Experimental results

Measurements on Zr0.85Y0.15O1.925 (Fm-3m, cubic fluorite, 873 K) yield an indentation hardness of 3 GPa.